Values from experiment

## VBe2 (specific gravity)
Experimental results
density: 3.8 g/cm³

## LiMnAs (P4/nmm, LiMnP type, measured density)
Experimental results
density: 4.02 g/cm³

## BaMn2FeOSi2O7(OH) (C2/m, ericssonite, calculated from cell)
Experimental results
density: 4.38 g/cm³

## Ni3GeTe2 (hexagonal)
Experimental results
density: 7.89 g/cm³

## TlYTe2 (monoclinic)
Experimental results
density: 6.7 g/cm³

## CaHAsO4(H2O)2 (pharmacolite, monoclinic)
Experimental results
density: 2.68 g/cm³

## Gd (298 K)
Experimental results
density: 7.95 g/cm³

## (ZrO2)0.98(Y2O3)0.02 (ceramic, tetragonal, sintered)
Experimental results
density: 6.04 g/cm³